{"formula": "Nd (to 6 neighbours in same close-packed layer, for Nd-Nd, 298 K)", "source": "measured", "bond length [Å]": 3.658}
{"formula": "Pu2S3 (Th3P4 type, for Pu-S)", "source": "measured", "bond length [Å]": 2.912}
{"formula": "Na0.76K0.04Ba0.2Nb0.72Sb0.08Ti0.2O3 (ceramic, cubic, for Na-O)", "source": "measured", "bond length [Å]": 2.7889}
{"formula": "DyMn2O5 (Mn4+ site, octahedral, shortest bond, for Mn-O)", "source": "measured", "bond length [Å]": 1.873}
{"formula": "SiO2 (P42/mnm, stishovite, mean over the six bonds of the octahedral site, for Si-O)", "source": "measured", "bond length [Å]": 1.775}
{"formula": "Fe (α (bcc), for Fe-Fe)", "source": "measured", "bond length [Å]": 2.4824}
{"formula": "La0.97Ce0.03FeO3 (orthorhombic perovskite, Fe-O2 bond, for Fe-O)", "source": "measured", "bond length [Å]": 1.9568}
{"formula": "Mg2Sn (antifluorite, for Mg-Sn)", "source": "measured", "bond length [Å]": 2.928}
{"formula": "NaCrSi2O6 (C2/c, ureyite, C-centered clinopyroxene, mean of 6, M1 site, for Cr-O)", "source": "measured", "bond length [Å]": 2.001}
{"formula": "NdCo4B4 (P42/n, NdCo4B4 type, for Nd-Nd)", "source": "measured", "bond length [Å]": 3.822}
{"formula": "Cu2P2O7 (β, equatorial Cu-O in elongated CuO6 octahedron, for Cu-O)", "source": "measured", "bond length [Å]": 1.97}
{"formula": "Cd3(Co(CN)6)2 (for Cd-N)", "source": "measured", "bond length [Å]": 2.25}
{"formula": "VO2 (P21/c, shortest V=O bond, others longer, for V-O)", "source": "measured", "bond length [Å]": 1.76}
{"formula": "Mn2GeS4 (mean metal-anion distance, for Mn-S)", "source": "measured", "bond length [Å]": 2.615}
{"formula": "Cu2Ca2Si3O10(H2O)2 (kinoite, Cu(2) site, to H2O, square-planar bond, for Cu-O)", "source": "measured", "bond length [Å]": 1.96}
{"formula": "MnCl2(H2O)4 (water H2O(4), first H, for O-H)", "source": "measured", "bond length [Å]": 0.973}
{"formula": "Ca3Fe2Si3O12 (Ia-3d, andradite (garnet), for Fe-O)", "source": "measured", "bond length [Å]": 2.019}
{"formula": "La14V6CuO36.5 (P-1, linear two-coordinate Cu(I), for Cu-O, 173 K)", "source": "measured", "bond length [Å]": 1.831}
{"formula": "SnF2 (α, shortest bond, second listed Sn site, for Sn-F)", "source": "measured", "bond length [Å]": 2.048}
{"formula": "MgTe (tetrahedral structure, zinc blende or wurtzite, for Mg-Te)", "source": "measured", "bond length [Å]": 2.76}
{"formula": "TiO2 (Pbca, brookite, Ti-O(IIa) bond, longest, for Ti-O, 698 K)", "source": "measured", "bond length [Å]": 2.045}
{"formula": "PuO2 (Fm-3m, fluorite structure, for Pu-O)", "source": "measured", "bond length [Å]": 2.34}
{"formula": "H2O (amorphous, amorphous ice I, for O-O)", "source": "measured", "bond length [Å]": 2.77}
{"formula": "Y2O3 (Ia-3, Tl2O3 type, for Y-O)", "source": "measured", "bond length [Å]": 2.25}
{"formula": "UN (Fm-3m, NaCl type, for U-N)", "source": "measured", "bond length [Å]": 2.44}
{"formula": "Ag3P11 (Cm, monoclinic, mean, for P-P)", "source": "measured", "bond length [Å]": 2.21}
{"formula": "MoCl3 (for Mo-Cl)", "source": "measured", "bond length [Å]": 2.47}
{"formula": "HfN (Fm-3m, NaCl type, for Hf-N)", "source": "measured", "bond length [Å]": 2.25}
{"formula": "Fe1.68Mo6S8 (P-1, triclinic, mean intracluster distance, for Mo-Mo)", "source": "measured", "bond length [Å]": 2.68}
{"formula": "YBa2Cu3O6.66 (Pmmm, powder, orthorhombic, Cu1-O4 bond, for Cu-O, 296 K)", "source": "measured", "bond length [Å]": 1.841}
{"formula": "KLiPt(CN)4(H2O)2 (Pt-Pt spacing along chain, for Pt-Pt)", "source": "measured", "bond length [Å]": 3.2}
{"formula": "SrI2 (SrI2 type, mean over 7 neighbours, for Sr-I)", "source": "measured", "bond length [Å]": 3.35}